Values from experiment

Ge (acceptor, deep level, for Mn) by measurement -> defect level above the valence band 0.16 eV
Si (donor, <111> pair, for Fe-Al pair) by measurement -> defect level above the valence band 0.2 eV
SiC (P63mc, 6H, acceptor, one of inequivalent lattice sites, for Ga) by measurement -> defect level above the valence band 0.333 eV
Ge (deep acceptor, first ionization level, for Au) by measurement -> defect level above the valence band 0.15 eV
ZnSe (acceptor, Zn site, for Cu) by measurement -> defect level above the valence band 0.6 eV
CdSe (acceptor, second of two levels, for Cd vacancy) by measurement -> defect level above the valence band 1 eV
GaN (acceptor, C on N site, for C) by measurement -> defect level above the valence band 0.9 eV
GaAs (simple acceptor, ionization energy, for Ge) by measurement -> defect level above the valence band 0.038 eV
Si (for CrB pair) by measurement -> defect level above the valence band 0.27 eV
Si (second gold level, approximate, for Au) by measurement -> defect level above the valence band 0.35 eV
Ge (for Zn) by measurement -> defect level above the valence band 0.09 eV
Si (acceptor, for Pt) by measurement -> defect level above the valence band 0.92 eV
GaAs (acceptor, Ga site, for Cd) by measurement -> defect level above the valence band 0.0347 eV
SiC (3e+17 carriers per cm³, acceptor, for Be, 100 to 400 K) by measurement -> defect level above the valence band 0.6 eV
Ge (acceptor, second level, for Zn) by measurement -> defect level above the valence band 0.09 eV
GaAs (acceptor, As site, for Si) by measurement -> defect level above the valence band 0.0345 eV
SiC (P63mc, 6H, deep boron acceptor, optical ionisation energy, for B) by measurement -> defect level above the valence band 0.73 eV
Si (donor (0/+), for C interstitial) by measurement -> defect level above the valence band 0.27 eV
GaP (F-43m, acceptor, for Be) by measurement -> defect level above the valence band 0.057 eV
Si (hole trap, for W) by measurement -> defect level above the valence band 0.4 eV
SiC (P63mc, 6H, acceptor, for B) by measurement -> defect level above the valence band 0.4 eV
GaAs (acceptor, neutral to singly ionized, substitutional metal site, for Cr) by measurement -> defect level above the valence band 0.8 eV
ZnSe (acceptor, Se site, first of two levels, for Sb) by measurement -> defect level above the valence band 0.7 eV
GaAs (activation energy of Hall constant, for Cu) by measurement -> defect level above the valence band 0.145 eV